Laboratory data

PbO (red, II) by measurement -> standard entropy 16.2 cal/(mol K)
TlHF2 (298 K) by measurement -> standard entropy 34.92 cal/(mol K)
CaMoO3 (298 K) by measurement -> standard entropy 24.7 cal/(mol K)
HfF4 (monoclinic, 298 K) by measurement -> standard entropy 27 cal/(mol K)
MnS2 (298 K) by measurement -> standard entropy 23.88 cal/(mol K)
Re2O7 (298.16 K) by measurement -> standard entropy 49.54 cal/(mol K)
NaBr (298 K) by measurement -> standard entropy 20.1 cal/(mol K)
KOH(H2O)2 (298.15 K) by measurement -> standard entropy 36 cal/(mol K)
CaAl2Si2O8 (anorthite, triclinic, 298 K) by measurement -> standard entropy 48.4 cal/(mol K)
LiBr(H2O)1 (298 K) by measurement -> standard entropy 26.2 cal/(mol K)
CrCl2 (298 K) by measurement -> standard entropy 27.4 cal/(mol K)
TlCl (298 K) by measurement -> standard entropy 26.59 cal/(mol K)